Experimental results

SnO2 (P42/mnm, film, rutile, undoped, hydrothermal nanosheet film, UV-vis absorption) by measurement -> optical gap 3.65 eV
Si (300 K) by measurement -> optical gap 1.1 eV
GaAs (approximate one-photon absorption edge, 298 K) by measurement -> optical gap 1.42 eV
Fe2O3 (α) by measurement -> optical gap 2.0 eV
KTaO3 (powder, perovskite, diffuse reflectance) by measurement -> optical gap 3.6 eV
Ca5(PO4)3(OH) (powder, direct, Tauc plot) by measurement -> optical gap 5.0 eV
TiO2 (powder, anatase, crystallite size 41.7 nm, diffuse reflectance) by measurement -> optical gap 3.16 eV
AgInSe2 (film, chalcopyrite, direct allowed, evaporated at 473 K substrate, 9 nm crystallites, optical absorption) by measurement -> optical gap 1.19 eV
InN (film, direct, a-plane film grown at 530 C, n-type, Burstein-Moss shifted, optical absorption) by measurement -> optical gap 0.78 eV
B (R-3m, β-rhombohedral, E perpendicular to c, in the basal plane) by measurement -> optical gap 1.61 eV
GaAs (absorption edge of solar cell absorber, 298 K) by measurement -> optical gap 1.42 eV